Reported measurements

formula & method & refractive index \\
\hline
Cu(UO2)2(PO4)2(H2O)8 (at 589 nm, metatorbernite, natural mineral, in the basal plane) & experiment & 1.623 \\
GaAs (at 430.5 nm, 298 K) & experiment & 5.1 \\
PbCrO4 (at 589 nm, monoclinic, single value for anisotropic crystal) & experiment & 2.33 \\
LiF (average index) & experiment & 1.39 \\
SiO2 (amorphous, at 302.2 nm, fused silica, 300 K) & experiment & 1.4872 \\
NaK3(SO4)2 (at 589 nm, along c) & experiment & 1.498 \\
Ca5CO3(SiO4)2 (at 589 nm, α, least principal value) & experiment & 1.665 \\
K6Ce2(SO4)6(H2O) (at 589 nm, least principal value) & experiment & 1.531 \\
Al2SiO5 (at 589 nm, kyanite, middle principal value) & experiment & 1.726 \\
AgCl (at 9000 nm, 297 K) & experiment & 1.9846 \\
Sb2S3 (at 589 nm, orthorhombic, greatest principal value) & experiment & 5.17 \\
Bi12SiO20 (at 870 nm) & experiment & 2.45 \\
NaFe(SO4)2(H2O)6 (C2/c, at 589 nm, amarillite, middle principal value) & experiment & 1.555 \\
Bi4Ge3O12 (cubic) & experiment & 2.11 \\
Na0.14Ca0.86Al1.86Si2.14O8 (at 589 nm, bytownite (plagioclase), natural mineral, minor K and Fe, greatest principal value) & experiment & 1.5859 \\
ZnS (at 8000 nm) & experiment & 2.24 \\